Measured properties

LaBr3 (hexagonal) by measurement -> density 5.07 g/cm³
Nd2(SO4)3(H2O)8 (monoclinic) by measurement -> density 2.85 g/cm³
Ni (average specific gravity) by measurement -> density 8.9 g/cm³
Cu (293 K) by measurement -> density 8.934 g/cm³
SiC (polycrystal, CVD, 293 K) by measurement -> density 3.21 g/cm³
TlGaSe2 (I4/mcm, TlSe type, high-pressure form II, directly measured density) by measurement -> density 6.72 g/cm³
ZrC (fcc) by measurement -> density 6.7 g/cm³
CrCl3 (298 K) by measurement -> density 2.87 g/cm³
Ru (printed as specific gravity) by measurement -> density 12.1 g/cm³
Ni11As8 (maucherite) by measurement -> density 8 g/cm³
Tl2SeO4 by measurement -> density 7.043 g/cm³
LaCl3 (anhydrous, given as relative density) by measurement -> density 3.84 g/cm³
K40Al40Si44O168(H2O)86 (zeolite Q, fully hydrated zeolite) by measurement -> density 2.11 g/cm³
YAlO3 (perovskite) by measurement -> density 5.37 g/cm³
Pb2Mg2(OH)2Si2O7 (molybdophyllite) by measurement -> density 4.7 g/cm³
NaEr(SO4)2 by measurement -> density 4.16 g/cm³
NaCl (rocksalt) by measurement -> density 2.163 g/cm³
CsPbBi3Se6 (α, orthorhombic, calculated from X-ray cell) by measurement -> density 6.991 g/cm³
B by measurement -> density 2.31 g/cm³
CdSe (P63mc, cadmoselite (β)) by measurement -> density 5.6 g/cm³
Eu2(SO4)3(H2O)8 (Cc) by measurement -> density 3.02 g/cm³
Bi0.9Tm0.1FeO3 (ceramic, rhombohedral perovskite, X-ray density, nominal composition) by measurement -> density 8.3 g/cm³
MgO (ceramic, listed as bulk density) by measurement -> density 3.58 g/cm³
Sm2S3 by measurement -> density 5.73 g/cm³
(Cl2AlNPCl3)2 (triclinic) by measurement -> density 1.91 g/cm³
K2Pd(CN)6 (hexagonal) by measurement -> density 1.78 g/cm³
V2O5 (orthorhombic, 298 K) by measurement -> density 3.352 g/cm³
SrEu2Fe2O7 (P42/mnm) by measurement -> density 6.65 g/cm³
Ti (commercial purity, 298 K) by measurement -> density 4.5 g/cm³
Cu3(OH)2(CO3)2 (azurite, 298 K) by measurement -> density 3.787 g/cm³
MgSiO3 (akimotoite) by measurement -> density 3.8 g/cm³
CoF2 by measurement -> density 4.5 g/cm³